According to lab measurements, GaSb (F-43m, zinc blende) has an elastic constant C12 of 41.43 GPa. According to lab measurements, FeSO4(H2O)7 (monoclinic, unique axis along z) has an elastic constant C12 of 17.4 GPa.